Reported measurements

[lab-measured] Mn0.82Pt1.18: Néel temperature = 815 K
[lab-measured] KMn0.739Co0.261F3: Néel temperature = 100 K